{"formula": "OsF5(SF4) (cubic, for Os, 298 K)", "source": "lab-measured", "effective paramagnetic moment [μB]": 3.5}
{"formula": "HoCoSn (Pnma, TiNiSi type, for Ho)", "source": "lab-measured", "effective paramagnetic moment [μB]": 10}
{"formula": "GdN (for Gd)", "source": "lab-measured", "effective paramagnetic moment [μB]": 8.2}
{"formula": "FeCl2 (CdCl2 type, for Fe, 300 K)", "source": "lab-measured", "effective paramagnetic moment [μB]": 5.9}